{"formula": "Li (ideal part, residual resistivity excluded, 273 K)", "source": "lab-measured", "resistivity [μΩ cm]": 8.5}
{"formula": "Cu0.6Ni0.4 (295 K)", "source": "lab-measured", "resistivity [μΩ cm]": 52.5}